{"formula": "Pb5Bi6Se14 (incongruent)", "source": "experimental", "melting point [°C]": 744}
{"formula": "Cu(ClO4)2(H2O)6", "source": "experimental", "melting point [°C]": 82}
{"formula": "Sr (impure metal, not precisely determined)", "source": "experimental", "melting point [°C]": 770}
{"formula": "TiAl", "source": "experimental", "melting point [°C]": 1480}
{"formula": "MnS", "source": "experimental", "melting point [°C]": 1600}
{"formula": "H2 (solid)", "source": "experimental", "melting point [°C]": -259}
{"formula": "Sr4Zr3O10", "source": "experimental", "melting point [°C]": 2670}
{"formula": "H2O2 (solid)", "source": "experimental", "melting point [°C]": -2}